Laboratory data

[measured] Fe2SiO4 (Pnma, fayalite, 298.15 K): standard entropy = 148.1 J/(mol K)
[measured] Ba (α, sample contained impurities, 298.15 K): standard entropy = 62.475 J/(mol K)
[measured] CaCO3 (R-3c, calcite, 298 K): standard entropy = 92.5 J/(mol K)
[measured] Fe (native iron, 298 K): standard entropy = 27.28 J/(mol K)
[measured] SrAl2O4 (298 K): standard entropy = 108.8 J/(mol K)
[measured] WCl6 (298 K): standard entropy = 238.5 J/(mol K)
[measured] NaAlSi3O8 (low albite, 298.15 K): standard entropy = 207.44 J/(mol K)
[measured] FeSi (298 K): standard entropy = 41.8 J/(mol K)
[measured] CuS (covellite, 298.15 K): standard entropy = 66.5 J/(mol K)
[measured] ZnCl2 (298.15 K): standard entropy = 111.46 J/(mol K)
[measured] Al2SiO5 (P-1, kyanite, 298 K): standard entropy = 82.86 J/(mol K)
[measured] SrO (298.15 K): standard entropy = 55.44 J/(mol K)
[measured] WO2 (298 K): standard entropy = 51 J/(mol K)
[measured] CsI (298 K): standard entropy = 127 J/(mol K)
[measured] KAlSi3O8 (high sanidine, 298.15 K): standard entropy = 228.15 J/(mol K)
[measured] MoCl5 (monoclinic, 298 K): standard entropy = 238.5 J/(mol K)
[measured] P (white (α-P4), 298 K): standard entropy = 41.09 J/(mol K)
[measured] MgCO3 (R-3c, magnesite, 298 K): standard entropy = 65.1 J/(mol K)
[measured] TiO2 (298 K): standard entropy = 52.1 J/(mol K)
[measured] CsClO4 (298 K): standard entropy = 175.1 J/(mol K)
[measured] Ca3(PO4)2 (α (high whitlockite), 298 K): standard entropy = 240.9 J/(mol K)
[measured] Sc (hexagonal, 298 K): standard entropy = 34.8 J/(mol K)
[measured] Al2Si2O5(OH)4 (P1, kaolinite, 298.15 K): standard entropy = 202.9 J/(mol K)
[measured] ZrB2 (298 K): standard entropy = 35.9 J/(mol K)